As measured, ZrSi2 (1400 K) is found to have a work function of 3.25 eV.